Experimental results

- Ag6.5Sb6.5Ge37Te50 (300 K): thermal conductivity (measured) 1.7 W/(m K)
- KBr (500 K): thermal conductivity (measured) 2.4 W/(m K)